Laboratory data

[experimental] GaAs (r41, at 0.8-1.0 um): Pockels coefficient = 1.2 pm/V
[experimental] Ca2Nb2O7 (at 630 nm, r32, clamped): Pockels coefficient = 6.4 pm/V
[experimental] BaTiO3 (at 546 nm, tetragonal, rc, clamped): Pockels coefficient = 23 pm/V
[experimental] GaAs (r41): Pockels coefficient = -1.5 pm/V
[experimental] GaAs (F-43m, at 3390 nm, zincblende, r41, clamped): Pockels coefficient = -1.5 pm/V
[experimental] AgGaS2 (at 633 nm, tetragonal (-42m), r41, unclamped): Pockels coefficient = 4 pm/V
[experimental] LiTaO3 (at 633 nm, trigonal 3m, r13, clamped (high frequency)): Pockels coefficient = 7 pm/V
[experimental] LiNbO3 (point group 3m, r22, clamped): Pockels coefficient = 3.4 pm/V
[experimental] CdS (at 633 nm, r51): Pockels coefficient = 1.6 pm/V
[experimental] LiTaO3 (at 633 nm, r13, unclamped): Pockels coefficient = 8.4 pm/V
[experimental] GaP (F-43m, at 560 nm, zincblende, r41, clamped): Pockels coefficient = -1.07 pm/V
[experimental] CdS (at 3390 nm, hexagonal 6mm, r33, unclamped): Pockels coefficient = 2.9 pm/V
[experimental] CdS (at 1150 nm, hexagonal 6mm, r51, unclamped): Pockels coefficient = 2 pm/V
[experimental] GaP (at 683 nm, cubic (-43m), r41, clamped): Pockels coefficient = -0.97 pm/V
[experimental] InP (F-43m, at 1500 nm, zincblende, r41, clamped): Pockels coefficient = -1.68 pm/V
[experimental] PbTiO3 (r33, clamped): Pockels coefficient = 5.9 pm/V
[experimental] Ba2NaNb5O15 (at 633 nm, orthorhombic mm2, r23, clamped (high frequency)): Pockels coefficient = 8 pm/V
[experimental] GaP (F-43m, at 1153 nm, zincblende, r41, clamped): Pockels coefficient = -1.1 pm/V
[experimental] LiIO3 (at 633 nm, hexagonal, r33, clamped): Pockels coefficient = 6.4 pm/V
[experimental] ZnSe (at 633 nm, r41 = r52 = r63): Pockels coefficient = 2 pm/V
[experimental] AgGaS2 (tetragonal, r63, unclamped): Pockels coefficient = 3 pm/V
[experimental] KH2PO4 (at 633 nm, r63): Pockels coefficient = -10.5 pm/V
[experimental] LiTaO3 (rhombohedral, 3m, r51 = r42, clamped): Pockels coefficient = 20 pm/V
[experimental] LiNbO3 (at 3390 nm, trigonal 3m, rc = r33 - (no/ne)^3 r13, unclamped): Pockels coefficient = 18 pm/V